MgEr₂S₄ is known to have a bandgap of 2.38 eV.

Mg₃Sb₂ (E_g = 0.82 eV) is a semiconductor.